As measured, Cu (for Co) is found to have a diffusion prefactor D0 of 1.9 cm²/s. As measured, Si (read from graphs of D against T, for P) is found to have a diffusion prefactor D0 of 50 cm²/s. Si (read from graphs of D against T, for As) was studied experimentally, and its diffusion prefactor D0 equals 10 cm²/s. As measured, AuCd (115Cd tracer, for Cd, 603 to 893 K) is found to have a diffusion prefactor D0 of 0.23 cm²/s. As measured, Fe (Im-3m, α, for Cu) is found to have a diffusion prefactor D0 of 3.9 cm²/s. Ni (for Ni) was studied experimentally, and its diffusion prefactor D0 equals 3.4 cm²/s. Cr0.0573Fe0.9427 (polycrystal, fcc, for Ni) was studied experimentally, and its diffusion prefactor D0 equals 0.28 cm²/s. As measured, Si (for Te, 1273 to 1583 K) is found to have a diffusion prefactor D0 of 0.9 cm²/s. As measured, Zr0.85Ca0.15O1.85 (for O) is found to have a diffusion prefactor D0 of 0.01 cm²/s. As measured, Fe (fcc, for Mn) is found to have a diffusion prefactor D0 of 0.35 cm²/s. Ti (polycrystal, β, low-energy term of two-exponential fit, for Nb, 1273 to 1923 K) was studied experimentally, and its diffusion prefactor D0 equals 0.0013 cm²/s. As measured, Fe0.945Ni0.055 (γ, for Ni, 1425 to 1673 K) is found to have a diffusion prefactor D0 of 2.1 cm²/s. As measured, HoPO4 (I41/amd, zircon structure, 3He, synthetic, for He) is found to have a diffusion prefactor D0 of 2950 cm²/s. As measured, Ni0.95W0.05 (chemical interdiffusion, for W, 1273 to 1589 K) is found to have a diffusion prefactor D0 of 2 cm²/s. Cu (chemical diffusion, 0.1% Co, for Co, 1073 to 1346 K) was studied experimentally, and its diffusion prefactor D0 equals 0.6 cm²/s. As measured, Fe (Im-3m, α (bcc), for H) is found to have a diffusion prefactor D0 of 0.00088 cm²/s. As measured, Cu (dilute, for Si) is found to have a diffusion prefactor D0 of 0.052 cm²/s. As measured, Cr0.047Ni0.953 (polycrystal, for Fe, 1286 to 1536 K) is found to have a diffusion prefactor D0 of 2.5 cm²/s. As measured, InAs (for Te, 900 to 1200 K) is found to have a diffusion prefactor D0 of 3.4e-05 cm²/s. As measured, Si (low impurity concentration, for He, along [111]) is found to have a diffusion prefactor D0 of 0.11 cm²/s. As measured, Er (for Er, along c, 1479 to 1684 K) is found to have a diffusion prefactor D0 of 3.7 cm²/s. Cr0.2Ni0.8 (polycrystal, for Ni, 1123 to 1473 K) was studied experimentally, and its diffusion prefactor D0 equals 0.15 cm²/s. As measured, Ag2S (α (cubic, high-temperature), for S) is found to have a diffusion prefactor D0 of 0.00024 cm²/s. As measured, Se (for S, along c, 333 to 363 K) is found to have a diffusion prefactor D0 of 1100 cm²/s.